Measured properties

Ca2Mn2(OH)4B4O7(OH)2 (roweite) | experimental | unit cell a = 9.06 Å, b = 13.36 Å, c = 8.29 Å
Pr2Co3Ge5 (U2Co3Si5 type) | experimental | unit cell a = 9.78 Å, b = 11.9 Å, c = 5.83 Å